Reported measurements

composition, source, melting point [°C]
Ce(BrO3)3(H2O)9 (hexagonal), measured, 49
Pt0.899Ir0.101, measured, 1800
CdSnAs2, measured, 600
PbSeO3 (incongruent), measured, 675